Table 4. Bandgap of some solids
Material	$E_g$ (eV)
KBiO3	2.04
Cd2GeO4	3.15
NiAl2O4	3.34
K0.3MoO3	0.15